Values from experiment

Experiments find that SiO2 (amorphous, vitreous silica, hydrogen, molecular diffusion, for H, 298 K) has a diffusion coefficient of 1.5e-11 cm²/s. Experiment gives Au0.75Pd0.25 (partial (intrinsic) coefficient in chemical gradient, for Au, 1313 K) a diffusion coefficient of 4.28e-10 cm²/s. Experiment gives Al2O3 (ruby, doped with 0.5 mass% Cr, for Cr, 1573 K) a diffusion coefficient of 3.24e-13 cm²/s. Experiments find that Zr (P63/mmc, α, for Cu, in the basal plane, 1105 K) has a diffusion coefficient of 1.2e-08 cm²/s. Experiment gives CdSe (interdiffusion, chalcogen saturated, extrapolated to pure compound, for Te, 723 K) a diffusion coefficient of 1e-15 cm²/s. Experiments find that Si (for O, 1429 K) has a diffusion coefficient of 1.6e-10 cm²/s. Experiment gives Ge (implanted, dose 1e12-1e13 cm-2, 300 nm SiO2 cap, for Sb, 873 K) a diffusion coefficient of 1.2e-13 cm²/s. Experiments find that Al2O3 (polycrystal, 0.05 cation% Ti, oxygen fugacity about 1e5 Pa, for Al, 1623 K) has a diffusion coefficient of 1.2e-12 cm²/s. Experiment gives Si (for Ag, 1429 K) a diffusion coefficient of 5e-05 cm²/s. Experiments find that Fe (austenite, 2 at% C, for C, 1273 K) has a diffusion coefficient of 3.48e-07 cm²/s. Experiments find that Be (P63/mmc, α, hcp, Au-implanted, solubility-limited, for Au, in the basal plane, 938 K) has a diffusion coefficient of 2.8e-12 cm²/s. Experiments find that Pd0.18Au0.22Ag0.6 (partial (direct) coefficient in ternary alloy, Pd as dependent component, for Au, 898 K) has a diffusion coefficient of 2.76e-13 cm²/s. Experiment gives La2Ni0.75Cu0.25O4 (K2NiF4 type, tracer D*, oxygen-excess (4+delta), for O, 973 K) a diffusion coefficient of 4e-08 cm²/s. Experiments find that Be (α, Au-implanted, dilute Au, for Au, along c, 938 K) has a diffusion coefficient of 1.5e-12 cm²/s. Experiments find that V0.09Zr0.09Ti0.82 (main ternary interdiffusion coefficient, Ti solvent-fixed frame, for Zr, 1073 K) has a diffusion coefficient of 4.4e-10 cm²/s. Experiments find that Si (amorphous, film, ion-implanted amorphous layer, high In concentration (peak 1.5 at.%), 40 h anneal, approximate, for In, 683 K) has a diffusion coefficient of 2e-16 cm²/s.